Reported measurements

[experimental] Er (listed as magnetic ordering temperature): Néel temperature = 88 K
[experimental] GdMn2Ge2 (I4/mmm, ThCr2Si2 type, Mn sublattice ordering, approximate): Néel temperature = 365 K
[experimental] CoO (Fm-3m, NaCl type): Néel temperature = 289.7 K
[experimental] Rb2FeCl5(H2O) (Pnma): Néel temperature = 10.03 K
[experimental] NiO: Néel temperature = 523 K
[experimental] Mn(NH4)2(SO4)2(H2O)6: Néel temperature = 0.173 K
[experimental] FeOOH (Pnma, goethite, approximate): Néel temperature = 400 K
[experimental] YFeO3 (distorted perovskite): Néel temperature = 640 K
[experimental] URhIn5 (P4/mmm, HoCoGa5 type): Néel temperature = 98 K
[experimental] GdB6: Néel temperature = 16 K
[experimental] NdFeO3 (distorted perovskite): Néel temperature = 687 K
[experimental] Ho0.9Th0.1 (P63/mmc, hcp, onset of helical order): Néel temperature = 96 K
[experimental] URu2Si2: Néel temperature = 17 K
[experimental] Ca2Mn3O8 (C2/m, powder, approximate): Néel temperature = 60 K
[experimental] RbCoCl3 (P63/mmc, CsNiCl3 type, approximate; upper of two magnetic transitions): Néel temperature = 28 K
[experimental] Ni2MnAl (Pm-3m, B2, as-quenched, approximate value): Néel temperature = 300 K